Experimental results

When InSb (pure material, approximate guide value, 300 K) is measured, the electron mobility is 78000 cm²/(V s).
Researchers measured Ge (Fd-3m, diamond, lattice mobility, 300 K) and found that its electron mobility is 3900 cm²/(V s).